Measured properties

Researchers measured FeS (pyrrhotite, 298 K) and found that its standard entropy is 60.3 J/(mol K).
Researchers measured K (298 K) and found that its standard entropy is 64.2 J/(mol K).
Researchers measured MgWO4 (298 K) and found that its standard entropy is 101.2 J/(mol K).
Researchers measured Co (α, hexagonal, 298.15 K) and found that its standard entropy is 30.4 J/(mol K).
When CaHPO4 (monetite, 298 K) is measured, the standard entropy is 111.4 J/(mol K).
Researchers measured CuS (298.15 K) and found that its standard entropy is 66.96 J/(mol K).
Researchers measured CrF2 (monoclinic, 298 K) and found that its standard entropy is 85.8 J/(mol K).
Researchers measured BaCl2(H2O) (298.15 K) and found that its standard entropy is 166.9 J/(mol K).
When Mn5Si3 (298 K) is measured, the standard entropy is 238.6 J/(mol K).
Researchers measured Ca (298 K) and found that its standard entropy is 41.7 J/(mol K).
When LiAlO2 (298 K) is measured, the standard entropy is 53.31 J/(mol K).
When TiSi (298 K) is measured, the standard entropy is 48.953 J/(mol K).